Values from experiment

composition	volume thermal expansion coefficient (measured) [10⁻⁶/K]
LiF (298 K)	99.9
ZnFe2O4 (Fd-3m, franklinite, zero-pressure intercept of linear fit to high-pressure data; thermocouple may under-read sample temperature)	27.3
SrTiO3 (Pm-3m, cubic perovskite, 1000 K)	36
CaMgSiO4 (monticellite, 1073 K)	39